| Crystal | Eg (eV) |
|---|---|
| Li2Ga2GeS6 | 3.51 |
| LiBiO3 | 1.63 |